According to lab measurements, IF3 (equatorial bond, for I-F) has a bond length of 1.87 Å. According to lab measurements, Hg (rhombohedral, for Hg-Hg, 227 K) has a bond length of 3.006 Å. In the laboratory, AgZnF3 (Pm-3m, perovskite, for Ag-F) shows a bond length of 2.81 Å. In the laboratory, CaTiO3 (Pnma, orthorhombic perovskite, for Ti-O) shows a bond length of 1.9531 Å. According to lab measurements, KHF2 (F...F distance across hydrogen bond in HF2 ion, for F-F) has a bond length of 2.277 Å. According to lab measurements, Na2O (Fm-3m, antifluorite, for Na-O) has a bond length of 2.4 Å. In the laboratory, (NH4)4P4O12 (Cmce, P(1)-O(1), unshared oxygen, for P-O) shows a bond length of 1.48 Å. According to lab measurements, (NH4)2SO3(H2O) (P21/c, for S-O) has a bond length of 1.517 Å.